Measured properties

Experiments find that (NH4)2Mg(CrO4)2(H2O)6 (monoclinic) has a density of 1.84 g/cm³. Experiments find that BeCl2 (specific gravity) has a density of 1.9 g/cm³. Experiment gives Ni2B (298 K) a density of 7.9 g/cm³. Experiments find that BaAl4 has a density of 3.54 g/cm³. Experiment gives Ca2Mg(PO4)2(H2O)2 (P-1, collinsite, calculated from X-ray cell) a density of 2.955 g/cm³. Experiment gives Ca6Mg2(SO4)2(CO3)2Cl4(OH)4(H2O)7 (tatarskite) a density of 2.34 g/cm³. Experiment gives CsBr (Pm-3m, CsCl type) a density of 4.438 g/cm³. Experiments find that KMgSO4Cl(H2O)2.75 (C2/m, kainite, 293 K) has a density of 2.15 g/cm³. Experiments find that LiAl(OH)PO4 (montebrasite) has a density of 2.99 g/cm³. Experiment gives Gd2SiO5 (doped with 0.5% Ce) a density of 6.71 g/cm³. Experiments find that Ag0.949Pd0.051 has a density of 10.5 g/cm³. Experiments find that CaSn(BO3)2 (nordenskiöldine) has a density of 4.2 g/cm³. Experiments find that SiO2 (β-cristobalite) has a density of 2.2 g/cm³. Experiment gives Cu (solid at melting point, 1357.77 K) a density of 8.36 g/cm³. Experiments find that In6As4S3Se9 has a density of 5.15 g/cm³. Experiments find that Ca3N2 (γ, orthorhombic, theoretical (X-ray) density) has a density of 2.73 g/cm³. Experiments find that Re has a density of 21.06 g/cm³. Experiments find that HoB12 (Fm-3m, UB12 type) has a density of 4.655 g/cm³. Experiments find that KCl (sylvite, 298 K) has a density of 1.988 g/cm³. Experiments find that CaO (298 K) has a density of 3.306 g/cm³. Experiment gives Sn (I41/amd, A5, 293 K) a density of 7.284 g/cm³. Experiments find that SiO2 (quartz, pigment, specific gravity) has a density of 2.66 g/cm³. Experiments find that Mn6Zn3(OH)8(AsO4)2(SiO4) (holdenite) has a density of 4.11 g/cm³. Experiment gives RbClO4 (orthorhombic) a density of 3.014 g/cm³. Experiment gives TiSi2 (orthorhombic, 293 K) a density of 4.02 g/cm³. Experiment gives Ti (polycrystal, commercial purity (JIS grade 2, TP340)) a density of 4.51 g/cm³. Experiment gives Gd2SiO5 (P21/c, Ce-doped) a density of 6.71 g/cm³. Experiment gives NbC (fcc) a density of 7.78 g/cm³. Experiment gives Y2SiO5 a density of 4.44 g/cm³. Experiments find that HgPb2 (I4/mmm, leadamalgam, calculated from X-ray cell) has a density of 11.96 g/cm³. Experiments find that CsMnO4 (orthorhombic) has a density of 3.597 g/cm³. Experiments find that PuO2 (face-centered cubic, theoretical (X-ray) density) has a density of 11.46 g/cm³.